{"formula": "Fe2SiO4 (fayalite (olivine), adiabatic modulus, isothermal derivative)", "source": "experimental", "pressure derivative of the bulk modulus": 4.85}
{"formula": "Na (298 K)", "source": "experimental", "pressure derivative of the bulk modulus": 3.7}
{"formula": "NaI", "source": "experimental", "pressure derivative of the bulk modulus": 5.3}
{"formula": "Na (0 K)", "source": "experimental", "pressure derivative of the bulk modulus": 3.74}
{"formula": "Ti2SC (Birch-Murnaghan fit)", "source": "experimental", "pressure derivative of the bulk modulus": 4}
{"formula": "Mg1.82Fe0.18SiO4 (ringwoodite, isothermal, KT0 fixed at 187 GPa, Anderson Au pressure scale)", "source": "experimental", "pressure derivative of the bulk modulus": 4.4}
{"formula": "Fe2GeO4", "source": "experimental", "pressure derivative of the bulk modulus": 4.9}
{"formula": "Ni3P (I-4, schreibersite, isothermal, 3rd-order Birch-Murnaghan fit, powder and single-crystal data combined, 298 K)", "source": "experimental", "pressure derivative of the bulk modulus": 4.5}
{"formula": "(Mg0.91Fe0.09)2SiO4 (Fd-3m, ringwoodite, isothermal, high-temperature Birch-Murnaghan fit with K0 fixed at 187 GPa)", "source": "experimental", "pressure derivative of the bulk modulus": 4.41}
{"formula": "Fe0.9015Ni0.0985 (α (bcc))", "source": "experimental", "pressure derivative of the bulk modulus": 5.7}
{"formula": "MgO (powder, periclase, isothermal)", "source": "experimental", "pressure derivative of the bulk modulus": 4.7}
{"formula": "CuBr", "source": "experimental", "pressure derivative of the bulk modulus": 2.9}
{"formula": "Mg2SiO4 (forsterite (olivine), adiabatic modulus, isothermal derivative)", "source": "experimental", "pressure derivative of the bulk modulus": 4.2}
{"formula": "Mg0.88Fe0.12SiO3 (powder, perovskite)", "source": "experimental", "pressure derivative of the bulk modulus": 3.9}
{"formula": "MgAl5.2O8.8 (spinel, adiabatic)", "source": "experimental", "pressure derivative of the bulk modulus": 4.18}
{"formula": "CdF2", "source": "experimental", "pressure derivative of the bulk modulus": 6.1}
{"formula": "Pt (Vinet fit, 300 K)", "source": "experimental", "pressure derivative of the bulk modulus": 5.3}
{"formula": "LiH (Fm-3m, B1 (NaCl type))", "source": "experimental", "pressure derivative of the bulk modulus": 3.8}
{"formula": "MgSe", "source": "experimental", "pressure derivative of the bulk modulus": 4.5}
{"formula": "KBr (isothermal pressure derivative of adiabatic modulus, 298 K)", "source": "experimental", "pressure derivative of the bulk modulus": 5.56}
{"formula": "Al2O3 (R-3c, corundum)", "source": "experimental", "pressure derivative of the bulk modulus": 3.99}
{"formula": "GaP (F-43m, zincblende)", "source": "experimental", "pressure derivative of the bulk modulus": 4.7}
{"formula": "BeO (P63mc, polycrystal, bromellite, adiabatic modulus, 298 K)", "source": "experimental", "pressure derivative of the bulk modulus": 5.52}
{"formula": "SiO2 (P42/mnm, stishovite, bulk modulus fixed at 306 GPa, 298 K)", "source": "experimental", "pressure derivative of the bulk modulus": 2.8}